Measured properties

GaAs (1.8e+20 carriers per cm³, heavily doped p-type, 300 K) by measurement -> hole mass 0.44 m_e
Te (low temperature, small systematic error from permittivity used, along c) by measurement -> hole mass 0.264 m_e
InAs0.09Sb0.91 (polycrystal, 6.5e+16 carriers per cm³, n-type sample, heavy holes, 300 K) by measurement -> hole mass 0.49 m_e
PbSe (Fm-3m, halite, band curvature mass, L valleys, longitudinal, 298 K) by measurement -> hole mass 0.095 m_e
InP (300 K) by measurement -> hole mass 0.69 m_e
PbSe (Fm-3m, rock-salt, band edge, L point, longitudinal) by measurement -> hole mass 0.068 m_e
AgBr (polaron mass, valence band maximum at L, transverse) by measurement -> hole mass 0.79 m_e
GaN (P63mc, wurtzite, density-of-states, 77 K) by measurement -> hole mass 0.6 m_e
CdSb (orthorhombic, longitudinal) by measurement -> hole mass 0.094 m_e
CdTe (F-43m, zincblende, density-of-states, heavy holes) by measurement -> hole mass 0.82 m_e
TlCl (polaron mass, X point, parallel to 100, along [100]) by measurement -> hole mass 0.58 m_e
PbSe (transverse, 298 K) by measurement -> hole mass 0.047 m_e
PbSe (average weighted mass) by measurement -> hole mass 0.34 m_e
GaSb (F-43m, zincblende, 300 K) by measurement -> hole mass 0.5 m_e
Si (Fd-3m, diamond, heavy holes, 300 K) by measurement -> hole mass 0.53 m_e
SiC (α, hexagonal) by measurement -> hole mass 1 m_e